Reported measurements

Q: What core-level binding energy has been measured for Cu3BiS3 (film, wittichenite, 4f7/2, sputter-cleaned surface, C 1s at 285.0 eV, for Bi)?
A: 158.19 eV.

Q: What core-level binding energy has been measured for Al2O3 (2p, for Al)?
A: 75.4 eV.

Task: give the experimental result for Zr2Co (2p3/2, relative to Fermi level, for Co).
Answer: core-level binding energy 778.7 eV

Q: What core-level binding energy has been measured for Na2SO3 (2p, for S)?
A: 166.6 eV.

Q: What core-level binding energy has been measured for Cu (M2,3 (3p), for Cu)?
A: 74 eV.

Task: give the experimental result for Si (2p, approximate, for Si).
Answer: core-level binding energy 99.5 eV

Q: What core-level binding energy has been measured for MnPS3 (2p3/2, for S)?
A: 162.5 eV.

Q: What core-level binding energy has been measured for WO3 (1s, C 1s = 285.0 eV reference, for O)?
A: 531 eV.

Q: What core-level binding energy has been measured for Tl (5d3/2, for Tl)?
A: 15.64 eV.

Task: give the experimental result for AlO(OH) (boehmite, 2p, for Al).
Answer: core-level binding energy 74.22 eV

Task: give the experimental result for AuGa2 (4f7/2, reacted layer at Au/GaAs interface, for Au).
Answer: core-level binding energy 85.1 eV

Q: What core-level binding energy has been measured for Eu2O3 (4p1/2, for Eu)?
A: 284 eV.

Q: What core-level binding energy has been measured for MgO (2p, referenced to adventitious C 1s at 284.9 eV, for Mg)?
A: 50.2 eV.

Q: What core-level binding energy has been measured for CsPbIBr2 (film, α, 3d5/2, undoped, for I)?
A: 619.14 eV.

Task: give the experimental result for K3Cr(CN)6 (3s, for Cr).
Answer: core-level binding energy 76 eV

Task: give the experimental result for W (4p3/2, for W).
Answer: core-level binding energy 426 eV